The valence and conduction bands of Bi₂W₂O₉ are separated by about 3.0 eV. For CsBi₂, the gap is zero.